Values from experiment

Measurements on SiO2 (at 190 nm, quartz, in the basal plane) yield a refractive index of 1.7.